Experiment gives InFeCuO4 (R-3m, (1,1)-type) a unit cell of c = 24.84 Å.
Experiment gives MnO2 (β, pyrolusite) a unit cell of a = 4.4 Å.
Experiment gives CaSO4(H2O)0.5 (bassanite) a unit cell of a = 17.56 Å, b = 6.96 Å, c = 12.07 Å.
Experiments find that Fe3Al (Fm-3m, D03) has a unit cell of a = 5.79 Å.